composition & method & thermal conductivity [W/(m K)] \\
\hline
SrTiO3 (perovskite, lattice part, 1000 K) & experiment & 3.1 \\
In (300 K) & experiment & 81.6 \\